Measured properties

compound, source, density [g/cm³]
"NaAlSi3O8 (albite, from specific gravity)", lab-measured, 2.6
NaAlSi3O8 (low albite), lab-measured, 2.6
"MnSn(BO3)2 (R-3, tusionite, dolomite type, calculated from cell)", lab-measured, 4.8
"SnTe (Fm-3m, galenite, solid at the melting point, 1063 K)", lab-measured, 6.2
ScN, lab-measured, 4.2
"Ag3AsS3 (proustite, 299 K)", lab-measured, 5.6
"SiO2 (amorphous, bulk quartz glass)", lab-measured, 2.2
Li3AlP2 (orthorhombic), lab-measured, 1.9
"MnS (alabandite, given as specific gravity)", lab-measured, 4
"HfO2 (P21/c, monoclinic, baddeleyite type, 298 K)", lab-measured, 10
"(Fe0.01Mg0.02Ca0.97)3Al2Si3O12 (Ia-3d, garnet)", lab-measured, 3.6
"Bi2U2O9(H2O)3 (uranosphaerite, measured specific gravity)", lab-measured, 6.4